YPtGe2 (YIrGe2 type) was studied experimentally, and its unit cell equals a = 4.307 Å, b = 16.29 Å, c = 8.669 Å.

As measured, PaF4 (monoclinic) is found to have a unit cell of a = 12.86 Å.

As measured, Pb0.5Fe3(SO4)2(OH)6 (plumbojarosite, trigonal) is found to have a unit cell of c = 33.675 Å.

SiO2 (P213, high-cristobalite, high-temperature form) was studied experimentally, and its unit cell equals a = 7.12 Å.